Values from experiment

| formula | Schottky barrier for electrons [eV], experimental |
|---|---|
| GaN (film, with Ti) | 0.68 |
| GaAs (n-type; average where reported values spread, with Ag, 300 K) | 1.03 |
| Si (n-type, electrodeposited Co, ideality factor 1.2, with Co) | 0.6 |
| ZnO ((0001) face, Zn-terminated, n-type, with Pt) | 0.42 |
| SiC (P63mc, film, (0001) face, 4H, n-type, as deposited, with Pt) | 1.883 |
| CuInSe2 (effective barrier height, with Au) | 0.5 |
| Ga2O3 (C2/m, 1.1e+17 carriers per cm³, β, n-type, ideality factor 1.04, with Ni) | 1.54 |
| ZnS (n-type, highest reported value, with Cu, 300 K) | 1.75 |
| GaAs (FATFET gate, Ti-Pt-Au stack, ideality factor 1.17, with Ti, 298 K) | 0.66 |
| GaN ((0001) face, laterally homogeneous, image-force corrected, with Ni) | 0.95 |
| GaAs (n-type; average where reported values spread, with Rh, 300 K) | 0.9 |
| In0.46Ga0.54P (film, zero bias, extrapolated to 0 K, interface layer present, with In, 0 K) | 0.75 |